{"formula": "Si (for Fe, 1423 K)", "source": "lab-measured", "diffusion coefficient [cm²/s]": 5.08e-06}
{"formula": "SiO2 (amorphous, film, typical value, approximate temperature, for B, 1173 K)", "source": "lab-measured", "diffusion coefficient [cm²/s]": 3e-19}